La2PbSe4 possesses a bandgap of 1.26 eV. Ag2PbSiS4 has a bandgap of around 1.87 eV. Going from PbCrO4 to PbSeO3, the bandgap rises from 2.3 eV to 3.17 eV.